Reported measurements

Pt0.875Rh0.125 (7 wt% Rh, 293 K) | experimental | Vickers hardness 75 kgf/mm²
Mo2C | experimental | Vickers hardness 1600 kgf/mm²
Lu (P63/mmc, hcp) | experimental | Vickers hardness 44 kgf/mm²
Mg2Si (Fm-3m, antifluorite) | experimental | Vickers hardness 450 kgf/mm²